Band gap
- Y2PdGe3: 0 eV
- Pd2Sn: 0 eV
- YPd2B2C: 0 eV
- Pd2HfAl: 0 eV